According to lab measurements, Re (standard enthalpy of sublimation) has a cohesive energy of 8 eV per atom.